Measured properties

SrB2O4 (congruent) | measured | melting point 1170 °C
PbS (galena) | measured | melting point 1117 °C
NaOH(H2O)1 (congruent) | measured | melting point 64.3 °C
CaMgSi2O6 (diopside, congruent) | measured | melting point 1392 °C
ZrC | measured | melting point 3420 °C
Mn3P (incongruent) | measured | melting point 1085 °C
Cu0.935Ni0.065 | measured | melting point 1095 °C
K2Mn2(SO4)3 (manganolangbeinite) | measured | melting point 850 °C